composition & method & unit cell \\
\hline
SnNbS2 (hexagonal, Sn-intercalated NbS2) & experiment & a = 3.324 Å, c = 17.37 Å \\
Bi2Sr2Dy1.64Ce0.36Cu2O10 (P4/nmm) & experiment & a = 3.844 Å, c = 17.87 Å \\
ZnSe (F-43m, B3) & experiment & a = 5.663 Å \\
Ba2NdRuO6 (perovskite, nearly rhombohedral, hexagonal axes) & experiment & a = 5.989 Å, c = 14.67 Å \\
Na2MnVF7 (P3121, trigonal weberite type, 298 K) & experiment & a = 7.492 Å, c = 18.261 Å \\
NaB3O5 (β, 295 K) & experiment & a = 8.99 Å, b = 11.033 Å, c = 12.107 Å \\
(NH4)2VF5(H2O) (Fm-3m, K2PtCl6 type) & experiment & a = 8.42 Å \\
K2Zn(CN)4 (cubic) & experiment & a = 12.565 Å \\
Ag2CdSnS4 (low-temperature orthorhombic, Pnm2_1, one of two possible cell assignments) & experiment & a = 8.182 Å, b = 7.015 Å, c = 6.666 Å \\
CsFeVF6 (cubic) & experiment & a = 10.48 Å \\
Mg4.7Fe2.3Si8O22(OH)2 (cummingtonite) & experiment & a = 9.51 Å, b = 18.19 Å, c = 5.33 Å \\
(NPF2)3 (orthorhombic) & experiment & c = 8.7 Å \\